composition	unit cell (lab-measured)
Mg(NH3)6(ClO4)2	a = 11.38 Å, b = 11.89 Å, c = 11.38 Å
YbRh2 (Fd-3m, MgCu2 type, stoichiometric composition)	a = 7.43 Å
VO0.85 (Fm-3m, NaCl type)	a = 4.02 Å
Ag4P2S7 (monoclinic, B2/b setting, unique axis c)	a = 10.78 Å, b = 16.21 Å, c = 6.53 Å